In the laboratory, U (4d3/2, for U) shows a core-level binding energy of 778.3 eV. In the laboratory, Rb (4s, for Rb) shows a core-level binding energy of 30.5 eV. According to lab measurements, BaSO4 (3d3/2, for Ba) has a core-level binding energy of 796 eV. In the laboratory, SiO2 (Si 2p, approximate, for Si) shows a core-level binding energy of 103 eV. In the laboratory, NaI (3d3/2, for I) shows a core-level binding energy of 631.5 eV. According to lab measurements, Fe2(SO4)3 (S 2p, C 1s reference 285 eV, for S) has a core-level binding energy of 169.7 eV. According to lab measurements, Te (M3 (3p3/2), for Te) has a core-level binding energy of 819 eV. In the laboratory, TiO2 (film, Ti 2p3/2, Ti4+, in the dark, layer in NFDA/TiO2/Si photocathode, for Ti) shows a core-level binding energy of 458.3 eV. According to lab measurements, Ti (2p3/2 (L3), for Ti) has a core-level binding energy of 454 eV. In the laboratory, NiFe2O4 (spinel, 2p3/2, for Fe) shows a core-level binding energy of 713.1 eV. In the laboratory, GaAs (3d, relative to valence-band maximum, for Ga) shows a core-level binding energy of 18.86 eV. In the laboratory, La (3d5/2, for La) shows a core-level binding energy of 836.1 eV.